In the laboratory, Ba0.6K0.4BiO3 (perovskite) shows a superconducting temperature of 30 K.
In the laboratory, CeCoIn5 (at atmospheric pressure) shows a superconducting temperature of 2.2 K.
In the laboratory, Al0.5Nb3Sn0.5 (Pm-3n, A15) shows a superconducting temperature of 16 K.
According to lab measurements, Gd0.8Th0.2FeAsO (1111-type) has a superconducting temperature of 56 K.
According to lab measurements, Hg (solid, average isotopic mass 199.5 amu) has a superconducting temperature of 4.2 K.
According to lab measurements, NdRh4B4 has a superconducting temperature of 5.4 K.
In the laboratory, Tl2Ba2CaCu2O8 (Tl-2212) shows a superconducting temperature of 112 K.
According to lab measurements, NbTi has a superconducting temperature of 10 K.
In the laboratory, Na2KC60 (primitive cubic) shows a superconducting temperature of 2.5 K.
According to lab measurements, Tl2Ba2CuO6 (I4/mmm, nominal oxygen content) has a superconducting temperature of 92 K.
In the laboratory, SmFeAsO0.85 (P4/nmm, ZrCuSiAs type, oxygen-deficient, high-pressure synthesised) shows a superconducting temperature of 55 K.
In the laboratory, Dy0.55Y0.45Ni2B2C shows a superconducting temperature of 4.4 K.